compound, source, mean surface energy [J/m²]
"Pt (solid, extrapolated to melting point, 2042 K)", measured, 2.28
Pt (solid at melting point), measured, 2.28
Ti (at the melting point), measured, 1.69
"Ag (in nitrogen, 1023 K)", measured, 1.14
"Ni (fcc, value for 0 K, 0 K)", measured, 2.27
Fe0.942Si0.058 (1373 K), measured, 1.85
Fe (polycrystal), measured, 2.452
Au, measured, 1.5
"CaO (surface enthalpy, 298 K)", measured, 1.31
Al (at the melting point), measured, 1.08
"Co (β, 1610 to 1690 K)", measured, 2.424
"H2O (ice, solid just below melting point, approximate)", measured, 0.11
"WC (P-6m2, WC type)", measured, 1.7
H2O (ice), measured, 0.1
"ZrO2 (powder, monoclinic, surface enthalpy, anhydrous surface, from nanoparticles)", measured, 3.4
Ni (1673 K), measured, 1.94
"MgO (total and free surface energy equal at 0 K, 0 K)", measured, 1.04
Cu, measured, 1.5
Pt (solid-vapor surface), measured, 3
NaCl (77 K), measured, 0.32